Values from experiment

- TbVO4 (zircon type): Néel temperature (measured) 0.61 K
- EuSe (Fm-3m, rocksalt, highest of three successive magnetic transitions): Néel temperature (measured) 4.6 K
- UPt3 (very weak small-moment order): Néel temperature (measured) 5 K
- Mn2N (Pbcn, orthorhombic): Néel temperature (measured) 301 K
- Rb2FeF4: Néel temperature (measured) 57 K
- ZnCr2O4 (spinel, first-order, cubic to tetragonal): Néel temperature (measured) 12 K
- Li3Fe2(PO4)3 (P21/c, α, monoclinic): Néel temperature (measured) 29 K
- TlMnF3: Néel temperature (measured) 76 K
- Cr: Néel temperature (measured) 312 K
- CsNiF3 (hexagonal): Néel temperature (measured) 2.6 K
- V5S8: Néel temperature (measured) 29 K
- UOTe: Néel temperature (measured) 162 K
- TbFe0.8Co0.2O3: Néel temperature (measured) 470 K
- EuNiGe3: Néel temperature (measured) 14 K
- DyAlO3: Néel temperature (measured) 3.5 K
- Fe2O3 (amorphous, film, speromagnetic order, sputtered from ferric oxide target): Néel temperature (measured) 100 K